{"formula": "Sr", "source": "experimental", "Grüneisen parameter": 1}